Experimental results

[measured] Sr(B(OH)4)2 (monoclinic): density = 2.61 g/cm³
[measured] Al2SiO5 (Pnma, sillimanite, 293 K): density = 3.25 g/cm³
[measured] NaFe(SO4)2(H2O)6 (amarillite, calculated from X-ray cell): density = 2.223 g/cm³
[measured] TlH2PO4 (monoclinic): density = 4.726 g/cm³